Laboratory data

[measured] Co(NH3)6Cl3 (low-spin d6, only temperature-independent paramagnetism, for Co, 90 K): effective paramagnetic moment = 0.25 μB
[measured] K3Mo(NCS)6(H2O)4 (for Mo, 300 K): effective paramagnetic moment = 3.7 μB
[measured] Fe0.15Co0.85As3 (skutterudite, per Fe atom, core diamagnetism of CoAs3 subtracted, for Fe): effective paramagnetic moment = 1.88 μB
[measured] KO2 (V, per O2- molecular ion, for O): effective paramagnetic moment = 1.93 μB